Experimental results

## NH4NO3 (cubic, stable above 125 C, 403 K)
Experimental results
density: 1.594 g/cm³

## Ca2B2O5 (P21/c)
Experimental results
density: 2.85 g/cm³

## BN (ceramic, 298 K)
Experimental results
density: 2.3 g/cm³

## CsCl (Pm-3m, CsCl structure, X-ray density, 298 K)
Experimental results
density: 3.988 g/cm³

## Ni8Hg3S9 (C2/m, donharrisite, calculated from X-ray cell)
Experimental results
density: 5.18 g/cm³

## MgCl2(H2O)6
Experimental results
density: 1.6 g/cm³

## Hg2I2 (tetragonal, 298 K)
Experimental results
density: 7.7 g/cm³

## FeCO3 (R-3c, siderite)
Experimental results
density: 3.936 g/cm³

## Tl (relative density)
Experimental results
density: 11.85 g/cm³

## Eu2Si2O7 (powder, type B (triclinic))
Experimental results
density: 5.62 g/cm³

## Cu (approximate, rounded value)
Experimental results
density: 8.9 g/cm³

## KAlSi3O8 (orthoclase, specific gravity of natural mineral)
Experimental results
density: 2.57 g/cm³

## Cr3C2
Experimental results
density: 6.74 g/cm³

## ZnS (F-43m, polycrystal, zincblende, CVD multispectral grade)
Experimental results
density: 4.09 g/cm³

## Ca4MgB12As2O28(H2O)18 (teruggite)
Experimental results
density: 2.15 g/cm³

## Al(OH)3 (powder, specific gravity, mineral filler)
Experimental results
density: 2.42 g/cm³

## Mg2SiO4 (olivine)
Experimental results
density: 3.222 g/cm³

## As4S4 (realgar)
Experimental results
density: 3.6 g/cm³

## CsBr (Pm-3m, CsCl structure, X-ray density, 298 K)
Experimental results
density: 4.455 g/cm³

## Ca2B5SiO9(OH)5 (howlite, given as specific gravity)
Experimental results
density: 2.6 g/cm³

## Bi (printed as specific gravity)
Experimental results
density: 9.8 g/cm³

## MgO (pore-free)
Experimental results
density: 3.5 g/cm³

## CoCl2 (given as specific gravity)
Experimental results
density: 3.356 g/cm³

## Ag (polycrystal, drawn wire)
Experimental results
density: 10.369 g/cm³